- Gd (α, at 0 K, calorimetric): Debye temperature (measured) 169 K
- Mn (cubic (complex), from specific heat between θ/2 and θ, calorimetric): Debye temperature (measured) 410 K
- Pd (mostly from very low temperature heat capacity, calorimetric): Debye temperature (measured) 274 K
- Co2SiO4 (derived from measured elastic moduli at T, elastic, 500 K): Debye temperature (measured) 545 K
- Ge (low-temperature limit, calorimetric): Debye temperature (measured) 374 K
- Nb3Ge (Pm-3n, A15, calorimetric): Debye temperature (measured) 302 K
- CaO (Fm-3m, rock salt, from elastic constants, Hill average, elastic, 298 K): Debye temperature (measured) 673 K
- Ba8Zn7.7Ge38.3 (clathrate, calorimetric): Debye temperature (measured) 225 K
- Zr: Debye temperature (measured) 296 K
- In (from measurements near half the Debye temperature): Debye temperature (measured) 140 K
- Cu (from specific heat at higher temperatures, calorimetric): Debye temperature (measured) 315 K
- Cd (strongly dependent on fitted temperature range, calorimetric): Debye temperature (measured) 209 K